{"formula": "FePd3 (ordered)", "source": "experimental", "magnetic order": "ferromagnetic"}
{"formula": "DyBa2Cu3O7 (rare-earth moments, k=[1/2,1/2,1/2])", "source": "experimental", "magnetic order": "antiferromagnetic"}
{"formula": "Ni2MnAl", "source": "experimental", "magnetic order": "antiferromagnetic"}
{"formula": "La0.35Nd0.35Ca0.3MnO3 (Pnma, ceramic)", "source": "experimental", "magnetic order": "ferromagnetic"}
{"formula": "ErBa2Cu3O7 (Er moments, ferromagnetic chains coupled antiferromagnetically)", "source": "experimental", "magnetic order": "antiferromagnetic"}
{"formula": "MnSeO4 (Cmcm, α, NiSO4 type)", "source": "experimental", "magnetic order": "antiferromagnetic"}
{"formula": "Fe2RhS4 (Fd-3m, spinel)", "source": "experimental", "magnetic order": "ferrimagnetic"}
{"formula": "BiFeO3 (rhombohedral, G-type)", "source": "experimental", "magnetic order": "antiferromagnetic"}
{"formula": "La0.825Sr0.175MnO3", "source": "experimental", "magnetic order": "ferromagnetic"}
{"formula": "MnS (α, rock salt)", "source": "experimental", "magnetic order": "antiferromagnetic"}
{"formula": "CuCr2Se3Br (Fd-3m, spinel)", "source": "experimental", "magnetic order": "ferromagnetic"}
{"formula": "MnPt (ordered f.c. tetragonal, c/a < 1)", "source": "experimental", "magnetic order": "antiferromagnetic"}